LaFe4As12 (Im-3, filled skutterudite) | lab-measured | Curie temperature 3.8 K
Mn47.0Ni41.8Sn11.2 (Fm-3m, powder, cubic Heusler austenite, as-prepared, main phase of two-phase Mn50Ni40Sn10, at 0.1 T) | lab-measured | Curie temperature 274 K
Ni97.5Co0.5Mo1.85 (polycrystal) | lab-measured | Curie temperature 550 K
Er (conical ferromagnetic to antiferromagnetic transition) | lab-measured | Curie temperature 20 K
Y2Fe14B | lab-measured | Curie temperature 568 K
EuS | lab-measured | Curie temperature 16.6 K
DyMn2Ge2 (low-temperature ferromagnetic phase; antiferromagnetic above this) | lab-measured | Curie temperature 34 K
MnSb | lab-measured | Curie temperature 587.15 K
Ni3(Cr(CN)6)2(H2O)12 | lab-measured | Curie temperature 53 K
Fe0.5Mn0.1Al0.4 (disordered bcc, susceptibility peak; re-entrant spin glass below about 31 K) | lab-measured | Curie temperature 203 K
Y6(Mn0.1Fe0.9)23 (approximate) | lab-measured | Curie temperature 380 K
ZrFe2 | lab-measured | Curie temperature 633 K
HgCr1.8In0.2Se4 | lab-measured | Curie temperature 87 K
Rh2MnSn (Fm-3m, L2_1 Heusler) | lab-measured | Curie temperature 410 K
Co2CrAl (Fm-3m, L2_1) | lab-measured | Curie temperature 305 K
Ca2CrWO6 (B-site ordered perovskite) | lab-measured | Curie temperature 143 K